Laboratory data

Ba (approximate value) was studied experimentally, and its Debye temperature equals 110 K.
As measured, KCl (from low-temperature heat capacity at T, calorimetric, 8 K) is found to have a Debye temperature of 222 K.
As measured, La (from measurements near half the Debye temperature) is found to have a Debye temperature of 130 K.
Re (limit T to 0 K, calorimetric) was studied experimentally, and its Debye temperature equals 416 K.
I2 (from specific heat at T near half the Debye temperature, calorimetric) was studied experimentally, and its Debye temperature equals 105 K.
Cu (Fm-3m, fcc, from low-temperature specific heat, calorimetric) was studied experimentally, and its Debye temperature equals 342 K.
Si (from measurements near half the Debye temperature) was studied experimentally, and its Debye temperature equals 635 K.
RbCl (limit T to 0 K, calorimetric) was studied experimentally, and its Debye temperature equals 165 K.
Kr (solid, low-temperature limit, calorimetric) was studied experimentally, and its Debye temperature equals 71.9 K.
Pb70Bi30 (amorphous, film, vapour-quenched film, calorimetric) was studied experimentally, and its Debye temperature equals 50 K.
As measured, Ba8Ag5Si41 (type-I clathrate) is found to have a Debye temperature of 290 K.
As measured, NbN0.84 (Fm-3m, B1, computed per mole of metal atoms, not per mole of all atoms, calorimetric) is found to have a Debye temperature of 331 K.